{"formula": "MgF2 (film, evaporated film)", "source": "experimental", "refractive index": 1.38}
{"formula": "AgCl (at 18519 nm)", "source": "experimental", "refractive index": 1.92}